Reported measurements

Experiments find that Si ((111) face) has a surface energy of 1.14 J/m².
Experiments find that GaP ((111) face) has a surface energy of 2 J/m².
Experiment gives MgO ((001) face, extrapolated to 0 K, 0 K) a surface energy of 1.04 J/m².
Experiments find that MgO ((100) face, 298 K) has a surface energy of 1.7 J/m².
Experiments find that CaF2 ((111) face, effective fracture surface energy, in liquid N2, 77 K) has a surface energy of 0.45 J/m².
Experiment gives BaF2 (fracture surface energy, in liquid nitrogen, 77 K) a surface energy of 0.3 J/m².
Experiment gives MgO ((100) face, fracture surface energy) a surface energy of 1.2 J/m².
Experiment gives CaCO3 (solid-vapour) a surface energy of 0.23 J/m².